The band-gap energy is 0 eV for Rh3Y7 and 0 eV for TiRh3.